Reported measurements

[lab-measured] Si3N4 (amorphous, film, LPCVD at 900 C): linear thermal expansion coefficient = 4 10⁻⁶/K
[lab-measured] Tl (P63/mmc, polycrystal, hcp, 293 K): linear thermal expansion coefficient = 29.9 10⁻⁶/K
[lab-measured] SiC (ceramic, solid-state sintered, 98% SiC, <2% porosity, 303 to 1773 K): linear thermal expansion coefficient = 4.9 10⁻⁶/K
[lab-measured] HfW2O8 (film, mean across alpha-beta transition, 298 to 873 K): linear thermal expansion coefficient = -9.33 10⁻⁶/K
[lab-measured] SiC (F-43m, 3C, 1500 to 2100 K): linear thermal expansion coefficient = 5.5 10⁻⁶/K
[lab-measured] Ti3AlC2 (312 MAX phase, along c): linear thermal expansion coefficient = 10.2 10⁻⁶/K
[lab-measured] ZrO2 (ceramic, sintered, approximate): linear thermal expansion coefficient = 11 10⁻⁶/K
[lab-measured] CoMn2O4 (298 to 1073 K): linear thermal expansion coefficient = 7 10⁻⁶/K